Ir3Hf (Pm-3m, L1_2) | measured | unit cell a = 3.94 Å
Pb(Ni0.3333Sb0.6667)0.03(Zr0.52Ti0.48)0.97O3 (powder, tetragonal perovskite, calcined powder, coexisting rhombohedral phase) | measured | unit cell a = 4.03 Å, c = 4.12 Å
IrMo (B19) | measured | unit cell a = 4.43 Å, b = 2.75 Å, c = 4.8 Å
CuCr2Te4 (Fd-3m, spinel) | measured | unit cell a = 11.05 Å
SrCu3Fe4O12 (Im-3, cubic AA'3B4O12-type perovskite) | measured | unit cell a = 7.35 Å
Na2B4O7(H2O)10 (borax) | measured | unit cell a = 11.84 Å, b = 10.63 Å
Hg0.8Mo0.2Ba2CuO4.4 | measured | unit cell a = 3.88 Å, c = 9.38 Å
AgCuSe (orthorhombic, 423 K) | measured | unit cell a = 4.08 Å, b = 20.8 Å, c = 6.32 Å
Pd0.448Zn0.552 (P4/mmm, CuAu (L1_0) type, face-centred tetragonal cell) | measured | unit cell a = 4.09 Å
Li2SiF6 (hexagonal) | measured | unit cell a = 8.22 Å, c = 4.56 Å
(NO)Ho2(NO3)7(H2O)4 | measured | unit cell a = 8.06 Å, b = 11.4 Å, c = 21.11 Å
OsSbTe (arsenopyrite type, 298 K) | measured | unit cell a = 6.57 Å, b = 6.62 Å, c = 6.66 Å
Sr2CrMoO6 (I4/m, rock-salt-ordered double perovskite) | measured | unit cell a = 5.53 Å, c = 7.83 Å
(NH4)2Zn2Ga(PO4)3 (cubic) | measured | unit cell a = 13.46 Å
FeTiF6 (R-3, LiSbF6 type) | measured | unit cell a = 5.31 Å, c = 13.6 Å
Ni10P3Sn5 (Ni10P3Sn5 type, triclinic, in Ni-P-Sn sample annealed at 200 °C) | measured | unit cell b = 8.4 Å